Values from experiment

- WO3: static permittivity (lab-measured) 300
- ZnSiP2 (along c, 300 K): static permittivity (lab-measured) 11.15